{"formula": "ZrC (face-centred cubic)", "source": "experimental", "thermal conductivity [W/(m K)]": 21}
{"formula": "Pt0.899Ir0.101 (approximate, alloy composition given in wt%, 373 K)", "source": "experimental", "thermal conductivity [W/(m K)]": 31.4}
{"formula": "C (Fd-3m, diamond, natural diamond, 293 K)", "source": "experimental", "thermal conductivity [W/(m K)]": 2000}
{"formula": "Al2O3 (α, 300 K)", "source": "experimental", "thermal conductivity [W/(m K)]": 36}
{"formula": "Yb0.05Y0.95AlO3 (along b, 199 K)", "source": "experimental", "thermal conductivity [W/(m K)]": 11.6}
{"formula": "Al2O3 (sapphire, 298 K)", "source": "experimental", "thermal conductivity [W/(m K)]": 41.7}
{"formula": "Al2O3 (ceramic, 99.6% Al2O3 substrate, 373 K)", "source": "experimental", "thermal conductivity [W/(m K)]": 25.5}
{"formula": "Cu0.381Ni0.619 (373 K)", "source": "experimental", "thermal conductivity [W/(m K)]": 25.586}
{"formula": "CaF2 (Fm-3m, fluorite, 83 K)", "source": "experimental", "thermal conductivity [W/(m K)]": 39}
{"formula": "Re (hcp, 293 K)", "source": "experimental", "thermal conductivity [W/(m K)]": 54.4}
{"formula": "GaAs (solid at the melting point, listed beside melt)", "source": "experimental", "thermal conductivity [W/(m K)]": 7.12}
{"formula": "Pd (100 K)", "source": "experimental", "thermal conductivity [W/(m K)]": 77}
{"formula": "C (graphite, highly oriented pyrolytic graphite, in the basal plane, 298 K)", "source": "experimental", "thermal conductivity [W/(m K)]": 1950}
{"formula": "Yb0.1Co4Sb12 (2e+20 carriers per cm³, filled skutterudite, nominal filling, 7.6% void occupancy found)", "source": "experimental", "thermal conductivity [W/(m K)]": 3.97}
{"formula": "Si3N4 (ceramic, purity above 97%, typical catalogue value, 673 K)", "source": "experimental", "thermal conductivity [W/(m K)]": 17}
{"formula": "Au (1200 K)", "source": "experimental", "thermal conductivity [W/(m K)]": 254.9}
{"formula": "Al71Pd20Mn9 (icosahedral quasicrystal, 298 K)", "source": "experimental", "thermal conductivity [W/(m K)]": 1.5}
{"formula": "Fe (polycrystal, vacuum-melted electrolytic iron, mean grain count 634, 83 K)", "source": "experimental", "thermal conductivity [W/(m K)]": 117}
{"formula": "KAl3Si3O10(OH)2 (muscovite, parallel to the layers, in the basal plane)", "source": "experimental", "thermal conductivity [W/(m K)]": 5.1}
{"formula": "Mo (373 K)", "source": "experimental", "thermal conductivity [W/(m K)]": 137}
{"formula": "SiC (film, 773 K)", "source": "experimental", "thermal conductivity [W/(m K)]": 55.1}
{"formula": "MoBe12 (ceramic, 1144 K)", "source": "experimental", "thermal conductivity [W/(m K)]": 31.5}
{"formula": "Sn (366 K)", "source": "experimental", "thermal conductivity [W/(m K)]": 64}
{"formula": "BaTiO3 (300 K)", "source": "experimental", "thermal conductivity [W/(m K)]": 6}